OsV3 is a metal, with no band gap.

LaOs4Sb12 is a metal, with no band gap.

For AsOsZr, the band gap is zero.

OsBe2 is a metallic conductor, and has no band gap.